composition & method & saturation moment per atom [μB] \\
\hline
Ni2Mn1.36In0.64 (at 5 T, martensitic state, 5 K) & experiment & 0.952 \\
La(Fe0.65Al0.35)13 (4.2 K) & experiment & 0.815 \\
TmFe4B (in 1.8 T, 4.2 K) & experiment & 0.193 \\
NpFe2 (polycrystal, Laves phase, extrapolated to saturation, 5 K) & experiment & 1.03 \\
Mn3Ga (I4/mmm, D0_22) & experiment & 0.1 \\
NpAl2 (0 K) & experiment & 0.533 \\
Nd(Co0.89Fe0.11)9Si2 (I41/amd, polycrystal, BaCd11-derived tetragonal, 300 K) & experiment & 0.748 \\
Mn3ZnC (perovskite, ferromagnetic, per Mn atom) & experiment & 0.948 \\
Mn2.9Sn0.1O4 (I41/amd, hausmannite type) & experiment & 0.189 \\
TmMn2 (P63/mmc, hexagonal Laves C14, extrapolated value) & experiment & 1.81 \\
Cu0.284Cr0.656Fe2.060O4 (Fd-3m, spinel, 10 K) & experiment & 0.4411 \\
Fe (Im-3m, film, bcc, 5.7 monolayers on Ag(001), Au capped, 4 K) & experiment & 2.5 \\
LuFe11Ti (I4/mmm, ThMn12 type, extrapolated from higher temperatures, 4.2 K) & experiment & 1.4 \\
TbCo4B (P6/mmm, CeCo4B type, 4.2 K) & experiment & 0.862 \\
CrO2 (P42/mnm, rutile, approximate value) & experiment & 0.67 \\
CrO2 (P42/mnm, rutile, 4.2 K) & experiment & 0.677 \\
Mn3.66Cr0.34N0.915 (powder, perovskite type) & experiment & 0.183 \\
Fe3O4 (cubic, low temperature) & experiment & 0.571 \\
Ni (0 K) & experiment & 0.616 \\
Y2.90Fe4.70Si0.40O12 (Ia-3d, garnet, extrapolated to infinite field and 0 K, 0 K) & experiment & 0.158 \\
Ni0.802Cu0.198 (in 25 kOe field) & experiment & 0.39 \\
Fe0.919Os0.081 (extrapolated to 0 K) & experiment & 1.97 \\
Ho (extrapolated to 0 K) & experiment & 10.34 \\
Ni (at absolute zero) & experiment & 0.606 \\